formula & method & bond length [Å] \\
\hline
BeCu (Pm-3m, CsCl type, for Be-Cu) & experiment & 2.3 \\
UTe3O9 (Pa-3, cliffordite, apical, for U-O) & experiment & 1.8 \\